Laboratory data

[lab-measured] TaMn2 (P63/mmc, C14): unit cell = a = 4.864 Å, c = 7.943 Å